Laboratory data

composition & method & density [g/cm³] \\
\hline
Pr2O2S & experiment & 6.2 \\
CaHo2Se4 (rhombohedral CaHo2Se4 type) & experiment & 5.8 \\
Pt (293 K) & experiment & 21 \\
MnO (Fm-3m, manganosite, X-ray density from cell volume) & experiment & 5.4 \\
Sn (I41/amd, β (white tin, tetragonal), 293 K) & experiment & 7.3 \\
Lu2Si2O7 (Ce-doped scintillator) & experiment & 6.2 \\
CuCl (F-43m, zincblende) & experiment & 4.1 \\
MgSiO3 (Pbca, enstatite, 298 K) & experiment & 3.2 \\
Pb5(VO4)3Cl (P63/m, vanadinite, calculated from X-ray cell) & experiment & 7 \\
Cr2(SO4)3(H2O)15 (powder) & experiment & 1.7 \\
Co(NH3)5(NCS)Cl2 (powder, cubic) & experiment & 1.7 \\
BaTiSi3O9 (P-6c2, benitoite) & experiment & 3.7 \\